Experimental results

formula & method & defect level above the valence band [eV] \\
\hline
Si (acceptor, for Au) & experiment & 0.63 \\
GaN (film, acceptor level of C on N site, p-type, for C) & experiment & 0.88 \\
Si (interstitial Cr with substitutional B, (0/-), proposed identity, for Cr-B pair) & experiment & 0.28 \\
GaAs (F-43m, zincblende, acceptor, for Be) & experiment & 0.028 \\
ZnS (singly charged activator (acceptor), for Cu) & experiment & 1.1 \\
SiC (R3m, 15R, acceptor, one of several inequivalent sites, for Al) & experiment & 0.23 \\
Si (donor, for Fe-Al pair) & experiment & 0.19 \\
GaP (F-43m, zincblende, acceptor, for Cd) & experiment & 0.097 \\
Si (deeper hole emission level, nearest-neighbour pair, for Fe-Al pair (interstitial Fe, substitutional Al)) & experiment & 0.2 \\
Si (acceptor, first ionization level (E1), for Zn) & experiment & 0.31 \\
GaN (P63mc, wurtzite, acceptor, Ga site, for Hg) & experiment & 0.8 \\
InAs (F-43m, acceptor, for Ge) & experiment & 0.014 \\
SiC (R3m, 15R, acceptor, for Ga) & experiment & 0.3 \\
GaAs (F-43m, zincblende, acceptor, for Mg) & experiment & 0.03 \\
GaAs (Cu-related acceptor, for Cu) & experiment & 0.16 \\
ZnSe (double acceptor level (=/-), for Zn vacancy) & experiment & 0.66 \\
SiC (acceptor, thermal depth, first of three centers, for Al) & experiment & 0.27 \\
Si (electron-irradiated p-type Cz, annealed at 200 C, for interstitial boron-substitutional carbon complex) & experiment & 0.29 \\
InSe (acceptor, from fit to hole concentration versus temperature, for Cd) & experiment & 0.45 \\
Si (donor, substitutional, activation energy, for Co) & experiment & 0.41 \\
InP (for Fe) & experiment & 0.79 \\
GaN (acceptor, approximate, from donor-acceptor pair emission, for Zn) & experiment & 0.34 \\
Si (anneals out at 150 C, for Cu) & experiment & 0.22 \\
CdS (deep acceptor, substitutional, for P) & experiment & 0.78 \\
GaAs (acceptor, probably Sn on As site, LPE material, approximate, for Sn) & experiment & 0.18 \\
GaAs (acceptor, for Fe) & experiment & 0.51 \\
CdTe (acceptor, substitutional on Cd site, for Li) & experiment & 0.05 \\
Si (bistable defect, for Au-Cu pair) & experiment & 0.32 \\
InP (donor, isolated substitutional, for V, 4 K) & experiment & 0.21 \\
ZnO (acceptor, for Au) & experiment & 0.45 \\
Al0.12Ga0.88N (film, acceptor, activation energy at 3e18 cm-3 Mg acceptors, before irradiation, for Mg) & experiment & 0.17 \\
Ge (acceptor, first of two levels, for Fe) & experiment & 0.35 \\